Values from experiment

[measured] PbAl2(CO3)2(OH)4(H2O) (dundasite): unit cell = c = 5.61 Å
[measured] Co1.45Cr1.55O4 (Fd-3m, powder, spinel, prepared at 450 C, grain size 500 A): unit cell = a = 8.281 Å
[measured] AgDy5S8 (I-43d, Th3P4 type): unit cell = a = 8.315 Å
[measured] Al0.55Ga0.45Sb (single phase, zone cast ingot): unit cell = a = 6.12 Å
[measured] Ni58.9P2.4Sn38.6 (P63/mmc, powder, Ni3Sn2 HT, InNi2 type, composition by microprobe, in multiphase sample): unit cell = a = 4.048 Å, c = 5.149 Å
[measured] FeSbO4 (rutile): unit cell = a = 4.632 Å
[measured] Be3Al2Si6O18: unit cell = a = 9.22 Å, c = 9.22 Å
[measured] Ba2InCoO5 (Pm-3m, powder, cubic perovskite): unit cell = a = 4.162 Å
[measured] Fe2(OH)3Cl (hibbingite): unit cell = a = 6.31 Å, b = 9.2 Å, c = 7.1 Å
[measured] BeS (F-43m, zinc blende): unit cell = a = 4.862 Å
[measured] Ni3S2 (film, monoclinic (distorted Ni3S2 type, M2 phase), epitaxial on Al2O3(001)): unit cell = b = 5.735 Å, c = 4.087 Å
[measured] Ba7Al13 (P-3m1, trigonal, listed as BaAl2, stoichiometry later revised to Ba7Al13): unit cell = c = 17.25 Å
[measured] BeSe (F-43m, zincblende): unit cell = a = 5.11 Å
[measured] K2PdCl4 (P4/mmm, tetragonal): unit cell = a = 7.04 Å, c = 4.1 Å
[measured] DyNiGe (TiNiSi type): unit cell = a = 6.903 Å, b = 4.213 Å, c = 7.285 Å
[measured] Pb14Sb30O5S54 (scainiite, monoclinic): unit cell = a = 52.01 Å
[measured] Ba3UO6 ((pseudo-)cubic, pseudo-cubic cell): unit cell = a = 8.89 Å
[measured] Zn4Si2O7(OH)2(H2O) (hemimorphite): unit cell = a = 8.367 Å, b = 10.73 Å, c = 5.155 Å
[measured] (PbS)1.14NbS2 (misfit layer, NbS2 sublattice of misfit compound): unit cell = a = 3.313 Å, b = 5.801 Å, c = 23.807 Å
[measured] KFeO2: unit cell = a = 5.619 Å, b = 11.253 Å, c = 15.87 Å
[measured] Ba(In0.5Pa0.5)O3 ((NH4)3FeF6 type ordered perovskite): unit cell = a = 8.596 Å
[measured] Ba2YCu3O6.07 (P4/mmm, tetragonal, 298 K): unit cell = a = 3.857 Å, c = 11.819 Å
[measured] PrRu4P12 (Im-3, skutterudite): unit cell = a = 8.049 Å
[measured] Al65Cu20Co15 (decagonal quasicrystal, rounded period along tenfold axis, along c): unit cell = c = 4 Å
[measured] CrN (film, cubic, deposited at 400 °C on steel): unit cell = a = 4.13 Å
[measured] VB165 (R-3m, β-rhombohedral boron type): unit cell = a = 10.949 Å, c = 23.84 Å
[measured] CdAl2S4 (I-4, defect chalcopyrite, 298 K): unit cell = a = 5.564 Å, c = 10.32 Å
[measured] GdTiO3 (GdFeO3 type, Pbnm setting): unit cell = a = 5.403 Å, b = 5.701 Å, c = 7.713 Å
[measured] Ce (α, fcc): unit cell = a = 4.85 Å
[measured] Fe2O3 (maghemite, γ): unit cell = a = 8.322 Å
[measured] Fe3Si (cubic): unit cell = a = 5.64 Å
[measured] C (β graphite): unit cell = a = 2.461 Å, c = 10.064 Å